Measured properties

[measured] GdCoB4 (298 K): unit cell = c = 3.45 Å
[measured] Mn1.8Al0.2O3 (Ia-3, β-Mn2O3 type, cubic, grown by electrolysis): unit cell = a = 9.38 Å
[measured] WC (hexagonal): unit cell = a = 2.91 Å, c = 2.84 Å
[measured] ErCo2.4Ga0.6 (P63/mmc, CeNi3 type): unit cell = a = 5.04 Å, c = 16.23 Å